- CuCl2 (155 to 670 K): Curie-Weiss temperature (experimental) -52 K
- Pr0.2Dy0.8Al2: Curie-Weiss temperature (experimental) 60 K
- Fe0.15Co0.85As3 (Im-3, skutterudite): Curie-Weiss temperature (experimental) -250 K
- Co0.2Mg0.8Al2O4 (Fd-3m, spinel, quenched from 1100 C): Curie-Weiss temperature (experimental) -10 K
- Pt (Fm-3m, fcc, from high-temperature Curie-Weiss fit): Curie-Weiss temperature (experimental) -1100 K
- Zn0.2Mn2.8O4: Curie-Weiss temperature (experimental) -670 K
- HoAuGa (Pnma, TiNiSi type): Curie-Weiss temperature (experimental) 3.5 K
- NiCl2 (hexagonal layered): Curie-Weiss temperature (experimental) 68 K
- NbS2: Curie-Weiss temperature (experimental) -1100 K
- Fe2(SO4)3: Curie-Weiss temperature (experimental) -80 K
- EuO (Fm-3m, NaCl type): Curie-Weiss temperature (experimental) 76 K
- Tm (P63/mmc, hcp, paramagnetic Curie point): Curie-Weiss temperature (experimental) 10 K